{"formula": "Co0.3Ni0.4Fe2.3O4 (Fd-3m, powder, spinel)", "source": "experimental", "unit cell": "a = 8.37 Å"}
{"formula": "ZnCr2O4 (Fd-3m, spinel)", "source": "experimental", "unit cell": "a = 8.32 Å"}
{"formula": "Ca2YFe3O8 (orthorhombic vacancy-ordered perovskite)", "source": "experimental", "unit cell": "a = 5.46 Å, b = 11.23 Å, c = 5.54 Å"}
{"formula": "Mo2B (I4/mcm, CuAl2 type (C16))", "source": "experimental", "unit cell": "a = 5.54 Å, c = 4.74 Å"}
{"formula": "AuTi3 (cP8)", "source": "experimental", "unit cell": "a = 5.1 Å"}
{"formula": "ZnGeP2 (I-42d, chalcopyrite, 298 K)", "source": "experimental", "unit cell": "a = 5.46 Å, c = 10.74 Å"}
{"formula": "(Ba0.85Sr0.15)(Ti0.85Zr0.15)O3 (ceramic, tetragonal perovskite, coexists with cubic phase, nominal composition)", "source": "experimental", "unit cell": "a = 4.02 Å, c = 4.03 Å"}
{"formula": "ZrW2O8 (cubic)", "source": "experimental", "unit cell": "a = 9.15 Å"}
{"formula": "Ni50.6Mn28.8Ga20.6 (polycrystal, 7M martensite, monoclinic, at low temperature)", "source": "experimental", "unit cell": "a = 4.26 Å, b = 5.5 Å, c = 42.49 Å"}
{"formula": "Ag3.19Ba6Sn4.20S16 (cubic)", "source": "experimental", "unit cell": "a = 14.74 Å"}
{"formula": "Nb0.324Ni0.191Al0.485 (P63/mmc, polycrystal, MgZn2-type Laves)", "source": "experimental", "unit cell": "a = 5.01 Å, c = 8.21 Å"}
{"formula": "Ag0.93Cu1.07S (cubic (I), 469 K)", "source": "experimental", "unit cell": "a = 5.96 Å"}
{"formula": "CdIn2S4 (Fd-3m, spinel)", "source": "experimental", "unit cell": "a = 10.8 Å"}
{"formula": "LaMnO3.15 (ceramic, rhombohedral, oxygen excess approximate, hexagonal axes)", "source": "experimental", "unit cell": "a = 5.52 Å, c = 13.33 Å"}
{"formula": "ErBa2Cu3O6 (tetragonal, oxygen content approximately 6)", "source": "experimental", "unit cell": "a = 3.85 Å, c = 11.79 Å"}
{"formula": "Ba2CuF6 (powder, orthorhombic, Cmca)", "source": "experimental", "unit cell": "a = 15.79 Å, b = 5.92 Å, c = 5.81 Å"}
{"formula": "La3InN (cubic)", "source": "experimental", "unit cell": "a = 5.13 Å"}
{"formula": "SnS (α, herzenbergite, orthorhombic, nanoplates 3-60 nm thick, micrometres wide)", "source": "experimental", "unit cell": "a = 4.33 Å, b = 11.19 Å, c = 3.98 Å"}
{"formula": "K2Ca2Mg(SO4)4(H2O)2 (polyhalite, F-centred triclinic cell)", "source": "experimental", "unit cell": "a = 11.69 Å, b = 16.33 Å, c = 7.6 Å"}
{"formula": "GeBi2Te4 (trigonal)", "source": "experimental", "unit cell": "a = 4.32 Å, c = 41.26 Å"}
{"formula": "CsNiCl3 (P63/mmc, BaNiO3 type)", "source": "experimental", "unit cell": "a = 7.17 Å, c = 5.94 Å"}
{"formula": "CaGa2", "source": "experimental", "unit cell": "a = 4.46 Å, c = 7.36 Å"}
{"formula": "Pd17Se15 (cubic)", "source": "experimental", "unit cell": "a = 10.61 Å"}
{"formula": "Th7Se12 (P63/m)", "source": "experimental", "unit cell": "a = 11.58 Å"}
{"formula": "U (Im-3m, γ, bcc, 1100 K)", "source": "experimental", "unit cell": "a = 3.54 Å"}
{"formula": "SnO (P4/nmm, litharge type (B10))", "source": "experimental", "unit cell": "a = 3.79 Å"}
{"formula": "Mg3TeO6 (R-3)", "source": "experimental", "unit cell": "a = 8.62 Å, c = 10.31 Å"}
{"formula": "Tl2Ba2CuO6 (orthorhombic, unspecified oxygen excess delta)", "source": "experimental", "unit cell": "a = 5.47 Å, b = 5.48 Å, c = 23.28 Å"}
{"formula": "FeS2 (Pa-3, pyrite)", "source": "experimental", "unit cell": "a = 5.42 Å"}
{"formula": "Mn4Si7 (tetragonal)", "source": "experimental", "unit cell": "a = 5.53 Å, c = 17.46 Å"}
{"formula": "MoO3 (α)", "source": "experimental", "unit cell": "a = 3.96 Å, b = 13.94 Å, c = 3.71 Å"}
{"formula": "Ce(NH4)2(PO3)5 (triclinic)", "source": "experimental", "unit cell": "a = 7.24 Å, b = 13.31 Å, c = 7.24 Å"}